CsI (Pm-3m, CsCl type, 298 K) by measurement -> elastic constant C11 24.46 GPa
ZnTe (cubic, 298 K) by measurement -> elastic constant C11 71.5 GPa
Tl2Cd2(SO4)3 by measurement -> elastic constant C11 78 GPa
Pb(Mg0.2333Nb0.4667Ti0.3)O3 (pseudo-tetragonal (4mm), poled along [001]) by measurement -> elastic constant C11 117 GPa
NaBr (295 K) by measurement -> elastic constant C11 40.1 GPa
KCl (195 K) by measurement -> elastic constant C11 43.78 GPa
RbI (300 K) by measurement -> elastic constant C11 25.5 GPa
LiF (298 K) by measurement -> elastic constant C11 111.3 GPa
ZnS (F-43m, cubic ZnS structure) by measurement -> elastic constant C11 104 GPa
ZnS (hexagonal, 298 K) by measurement -> elastic constant C11 124.2 GPa
TaC0.9 by measurement -> elastic constant C11 500 GPa
GaAs (adiabatic, n-type 1e16 to 1e18 cm-3, median of measurements, 300 K) by measurement -> elastic constant C11 118.8 GPa
In by measurement -> elastic constant C11 45.3 GPa
CsCl (Pm-3m, CsCl type, adiabatic, 286 K) by measurement -> elastic constant C11 36.83 GPa
PbTe (Fm-3m, altaite, 298 K) by measurement -> elastic constant C11 107.2 GPa
In by measurement -> elastic constant C11 45 GPa
NH4Cl (solid) by measurement -> elastic constant C11 37.9 GPa
BaTiO3 (perovskite, ferroelectric, constant electric field, 298 K) by measurement -> elastic constant C11 211 GPa
PbS by measurement -> elastic constant C11 111 GPa
FeSO4(H2O)7 (monoclinic, 298 K) by measurement -> elastic constant C11 34.9 GPa
Ru (hexagonal, 298 K) by measurement -> elastic constant C11 562.6 GPa
Ca3Al2Si3O12 (Ia-3d, grossular, garnet, 99 mol% grossular, 298 K) by measurement -> elastic constant C11 321.7 GPa
AlSb (298 K) by measurement -> elastic constant C11 87.69 GPa
CaF2 (273.1 K) by measurement -> elastic constant C11 165.8 GPa
Sn (semiconducting form) by measurement -> elastic constant C11 69 GPa
Na0.47Ca0.53Al1.53Si2.47O8 (plagioclase, natural An53, finely twinned, treated as monoclinic, X=a Y=b Z=c*) by measurement -> elastic constant C11 97 GPa
V2O3 (high-temperature metallic phase, 298 K) by measurement -> elastic constant C11 265 GPa
KBr (Fm-3m, NaCl type, 298 K) by measurement -> elastic constant C11 34.5 GPa
KBr (extrapolated to 0 K, 0 K) by measurement -> elastic constant C11 41.8 GPa
Bi12GeO20 (point group 23) by measurement -> elastic constant C11 128 GPa
CaB2Si2O8 (danburite, 298 K) by measurement -> elastic constant C11 131 GPa
Cu0.909Zn0.091 (300 K) by measurement -> elastic constant C11 157.1 GPa